YBa2Cu3O6
Band gap: 1.7 eV

copper thiochromite
Band gap: 0 eV